FeSe (polycrystal, bulk sintered, no Ag addition, transition width 2.35 K) by measurement -> superconducting temperature 8.35 K
HgBa2Ca2Cu3O8 (1223, approximate value) by measurement -> superconducting temperature 134 K
K0.58Fe1.56Se2 by measurement -> superconducting temperature 31.9 K
Bi1.8Pb0.2Sr2CaCu2O8.100 (ceramic, orthorhombic, onset, sintered in N2) by measurement -> superconducting temperature 83 K